YF3 (film, at 600 nm) by measurement -> refractive index 1.5
Al2SiO5 (at 589 nm, andalusite, natural mineral, least principal value) by measurement -> refractive index 1.631
NH4ClO4 (at 589 nm, solid, greatest principal value, 298 K) by measurement -> refractive index 1.4881
CaCO3 (at 200 nm, hexagonal, along c, 298 K) by measurement -> refractive index 1.5765
Sr0.75Ba0.25Nb2O6 (at 515 nm) by measurement -> refractive index 2.35
KBr (nominal over transparency range) by measurement -> refractive index 1.54
HgS (at 632.8 nm, α (cinnabar), in the basal plane) by measurement -> refractive index 2.89
Gd3Ga5O12 (garnet, Nd-doped) by measurement -> refractive index 1.94
ZnO (P63mc, at 550 nm, zincite, mean refractive index) by measurement -> refractive index 2.01
Mg0.82Fe1.18SiO4 (Pnma, at 589 nm, olivine, natural mineral, minor Mn and Ca, middle principal value) by measurement -> refractive index 1.781
Si3N4 (amorphous, film, LPCVD at 700-800 C, contains 4-8 at.% H) by measurement -> refractive index 2.01
KAg(CN)2 (at 589 nm, along c, 298 K) by measurement -> refractive index 1.625
TiO2 (P42/mnm, at 589 nm, rutile, synthetic, least principal value) by measurement -> refractive index 2.61
BaSO4 (Pnma, at 589 nm, baryte, least principal value, 220 K) by measurement -> refractive index 1.6369
LiCl (extrapolated to infinite wavelength) by measurement -> refractive index 1.646
MgHPO4(H2O)7 (C2/c, at 589 nm, phosphorrösslerite, least principal value) by measurement -> refractive index 1.477
ZnS (F-43m, at 589 nm, sphalerite, low-iron natural mineral) by measurement -> refractive index 2.37
YPO4 (I41/amd, at 589 nm, xenotime, natural mineral, in the basal plane) by measurement -> refractive index 1.72
YAlO3 (at 1060 nm, perovskite, along a) by measurement -> refractive index 1.926
BaTiO3 (tetragonal, visible light, 293 to 353 K) by measurement -> refractive index 2.4
Ag3AsS3 (at 589 nm, proustite, natural mineral, in the basal plane) by measurement -> refractive index 3.0877
Y3Fe5O12 (Ia-3d, at 1150 nm, garnet) by measurement -> refractive index 2.22
Gd2(MoO4)3 (at 532.1 nm, least principal value) by measurement -> refractive index 1.8545
(NH4)2SO4 (at 656 nm, greatest principal value, 353 K) by measurement -> refractive index 1.5263